Laboratory data

Q: What activation energy of ionic conduction has been measured for Zr0.86Nd0.28O2.14 (ceramic, for O, 673 to 1073 K)?
A: 27 kcal/mol.

Task: give the experimental result for NaAl11O17 (P63/mmc, β-alumina, for Na, 123 to 1093 K).
Answer: activation energy of ionic conduction 3.8 kcal/mol

Q: What activation energy of ionic conduction has been measured for Zr0.9Sc0.2O2.1 (ZrO2 + 10 mol% Sc2O3, for O)?
A: 15 kcal/mol.

Task: give the experimental result for NH4H2PO4 (Ba-doped, for H, 298 to 393 K).
Answer: activation energy of ionic conduction 10 kcal/mol

Q: What activation energy of ionic conduction has been measured for Zr0.85Ca0.15O1.85 (Fm-3m, ceramic, fluorite, for O, 773 to 1673 K)?
A: 27 kcal/mol.

Task: give the experimental result for Zr0.852Y0.148O1.926 (independent of oxygen pressure, 1 to 1e-15 atm, for O).
Answer: activation energy of ionic conduction 17 kcal/mol

Task: give the experimental result for NaAl11O17 (P63/mmc, beta alumina, from fit of conductivity times T, for Na, 123 to 1093 K).
Answer: activation energy of ionic conduction 3.8 kcal/mol

Task: give the experimental result for Zr0.84Ca0.16O1.84 (ceramic, sintered 24 h 1350 C + 15 min 1400 C, for O, 873 to 1523 K).
Answer: activation energy of ionic conduction 30 kcal/mol